Experimental results

Pu (298 K) by measurement -> heat capacity 32.8 J/(mol K)
Pt (Regnault 1840s value) by measurement -> heat capacity 26.47 J/(mol K)